Values from experiment

Measurements on Pd7Se2 (P21/a setting, revised cell) yield a unit cell of a = 9.441 Å, b = 5.37 Å, c = 5.495 Å.
By experiment, one obtains for FeAl2(SO4)4(H2O)22 (halotrichite) a unit cell of a = 6.179 Å, b = 24.29 Å.